Q: What monoclinic angle β has been measured for Tl2Mg(SO4)2(H2O)6 (H4_4 ((NH4)2Mg(SO4)2(H2O)6 type))?
A: 106.5 °.

Q: What monoclinic angle β has been measured for NaAlSi2O6 (polycrystal, jadeite, recovered from high pressure, in multiphase aggregate)?
A: 107.31 °.